[lab-measured] ZnS (four-coordinate structure, for Zn-S): bond length = 2.3 Å
[lab-measured] Tl2Ba2CuO6.080 (Tl-2201, tetragonal, non-superconducting sample, for Tl-O): bond length = 2 Å
[lab-measured] Au (fcc, derived from the lattice constant, for Au-Au, 298 K): bond length = 2.9 Å
[lab-measured] RuP2 (Pnnm, powder, marcasite, anion pair, for P-P): bond length = 2.2 Å
[lab-measured] CsTaN2 (Fd-3m, for Ta-N): bond length = 1.9 Å
[lab-measured] LuC2 (for C-C): bond length = 1.3 Å
[lab-measured] KF (for K-F): bond length = 2.7 Å
[lab-measured] CrSb (NiAs type, for Cr-Sb): bond length = 2.7 Å